As measured, NaBi(MoO4)2 (I41/a, at 589.2 nm, scheelite type, along c) is found to have a refractive index of 2.223.
Ti (film, at 1100 nm, typical value for PVD metal) was studied experimentally, and its refractive index equals 2.95.
As measured, KI (at 589 nm) is found to have a refractive index of 1.667.
Na2Ca(PO4)F (P1, at 589 nm, nacaphite, middle principal value) was studied experimentally, and its refractive index equals 1.515.